Laboratory data

composition & method & Knoop hardness [kgf/mm²] \\
\hline
MgO & experiment & 370 \\
SiO2 (quartz, 25 g load, along c) & experiment & 710 \\
WC (hexagonal, 100 g load) & experiment & 1880 \\
SiO2 (amorphous, fused quartz, 100 g load) & experiment & 600 \\
Ge33As12Se55 (amorphous) & experiment & 170 \\
Al2O3 (corundum (ruby), ruby, 0.05 wt% chromium oxide doping, 298 K) & experiment & 2000 \\
CdTe & experiment & 49 \\
CdTe (F-43m, zincblende) & experiment & 54 \\
Be (film, deposited at 480-550 C, 298 K) & experiment & 215 \\
B4C (polycrystal, 100 g load, uncompacted, random orientation) & experiment & 2620 \\
Al2O3 (R-3c, alpha) & experiment & 3000 \\
HfC (Fm-3m, NaCl type) & experiment & 1870 \\
Al2SiO4F2 (topaz) & experiment & 1330 \\
CsBr (cubic, 200 g load) & experiment & 20 \\
GaAs & experiment & 710 \\
(ZrO2)0.88(Y2O3)0.12 (Fm-3m, cubic, typical composition, 12% yttria) & experiment & 1150 \\
InAs & experiment & 380 \\
SiO2 (amorphous, fused silica) & experiment & 615 \\
Cu (polycrystal, 10 g load, vacuum-annealed) & experiment & 36 \\
Mo2B & experiment & 1660 \\
MgF2 (polycrystal, hot-pressed) & experiment & 575 \\
ZrSiO4 (zircon, approximate) & experiment & 1340 \\
C (Fd-3m, (111) face, diamond, 300 K) & experiment & 11000 \\
CaF2 (polycrystal, hot-pressed) & experiment & 200 \\
InSb & experiment & 220 \\
Si3N4 (ceramic, approximate, 298 K) & experiment & 2200 \\
BeO (ceramic, typical value) & experiment & 1300 \\
TiB2 (ceramic, 2 kg load) & experiment & 1850 \\
ZnS (CVD) & experiment & 250 \\
Al2O3 (R-3c, trigonal) & experiment & 2000 \\
CaF2 (Fm-3m, fluorite) & experiment & 160 \\
SiC & experiment & 2100 \\